compound, source, linear thermal expansion coefficient [10⁻⁶/K]
"TeO2 (P41212, paratellurite, along c, 293 K)", measured, 5.5
"LaAlO3 (perovskite, pseudocubic cell)", measured, 10
"Be (hexagonal, along a, 298 K)", measured, 12
"CoNiAs6 (skutterudite, 298 K)", measured, 8.9
"C (diamond, type IIa, 300 K)", measured, 1
"YGe2 (below polymorphic transformation, 418 to 748 K)", measured, 8.9
Ni (100 K), measured, 6.6
"Ba0.5Sr0.5PrCo1.9Ni0.1O6 (double perovskite, oxygen-deficient (O6-delta), wide-range average, may include chemical expansion, 303 to 1173 K)", measured, 22
"Th0.92Ce0.08O2 (Fm-3m, powder, fluorite, 298 to 1473 K)", measured, 10
"SiC (F-43m, β, CVD material, approximate value)", measured, 2.2
NbB2 (hexagonal), measured, 8.6
"MgTi2O5 (pseudobrookite, along a)", measured, 12